When CrAs (oP8) is measured, the unit cell is a = 3.49 Å.

Researchers measured Be3N2 (Ia-3, α, Mn2O3 type) and found that its unit cell is a = 8.14 Å.

When CaMg(AsO4)F (tilasite) is measured, the unit cell is a = 6.688 Å, b = 8.944 Å, c = 7.57 Å.

Researchers measured BaMn(PO3)4 and found that its unit cell is a = 14.69 Å, b = 9.147 Å, c = 7.201 Å.

When CuAlSnS4 (α, cubic) is measured, the unit cell is a = 10.24 Å.

Researchers measured Ta2O5 (β, orthorhombic, small subcell) and found that its unit cell is a = 6.2 Å.

Researchers measured Mn2Ga (I4/mmm, film, D0_22, on SrTiO3 (001)) and found that its unit cell is a = 3.91 Å, c = 7.22 Å.

When HBr (face-centred cubic, high-temperature form, above 110 K) is measured, the unit cell is a = 5.77 Å.

When KAlP2O7 (monoclinic) is measured, the unit cell is c = 8.025 Å.

When MoS2 (P63/mmc, hexagonal) is measured, the unit cell is a = 3.15 Å.

When K6.8Si45.3 (Pm-3n, powder, clathrate, Kr8(H2O)46 type) is measured, the unit cell is a = 10.26 Å.

Researchers measured Tb3Fe5O12 (Ia-3d, powder, garnet, 290 K) and found that its unit cell is a = 12.434 Å.

When FeP (MnP type) is measured, the unit cell is a = 5.191 Å, b = 3.099 Å, c = 5.792 Å.

When CaC2 (cubic, high-temperature phase, above 447 C) is measured, the unit cell is a = 5.92 Å.

Researchers measured Cd0.1Fe1.9SnS4 (Fd-3m, spinel) and found that its unit cell is a = 10.35 Å.

Researchers measured Cu2MnSn (Fm-3m, L2_1) and found that its unit cell is a = 6.17 Å.

When PtTe2Cl12 (tetragonal) is measured, the unit cell is a = 7.41 Å, b = 7.41 Å, c = 9.85 Å.

When XeO3 (orthorhombic) is measured, the unit cell is a = 6.163 Å, b = 8.115 Å, c = 5.234 Å.

Researchers measured MnCr2S4 (Fd-3m, film, spinel) and found that its unit cell is a = 10.12 Å.

Researchers measured ZrC0.98 (Fm-3m, ceramic, rock-salt, sintered commercial powder, 1.9 wt% Hf, 0.3 wt% O) and found that its unit cell is a = 4.692 Å.

When TiU2 (P6/mmm, AlB2 type) is measured, the unit cell is a = 4.817 Å.

When Fe(NH3)6I2 (K2PtCl6 type) is measured, the unit cell is a = 10.97 Å.

Researchers measured UAl21Mo2 (I41/amd, tetragonal) and found that its unit cell is a = 10.266 Å, c = 14.543 Å.

When LaTm3S6 (monoclinic) is measured, the unit cell is a = 10.91 Å, b = 11.22 Å, c = 3.96 Å.

When CsTiOAsO4 is measured, the unit cell is c = 10.699 Å.

Researchers measured LiMgBi (F-43m, MgAgAs type) and found that its unit cell is a = 6.73 Å.

When GdCo5 (P6/mmm, CaCu5 type) is measured, the unit cell is a = 4.979 Å, c = 3.972 Å.

When Ca3PbO (Pm-3m, antiperovskite) is measured, the unit cell is a = 4.847 Å.

Researchers measured AlP (cubic) and found that its unit cell is a = 5.46 Å.

When Os(NO)(NH3)4Cl3 (I4mm) is measured, the unit cell is a = 7.372 Å, c = 8.475 Å.

When CeScO3 (orthorhombic, Pnma) is measured, the unit cell is a = 5.787 Å, b = 8.047 Å, c = 5.626 Å.

Researchers measured Fe21Mo2C6 (D8_4 ordered) and found that its unit cell is a = 10.546 Å.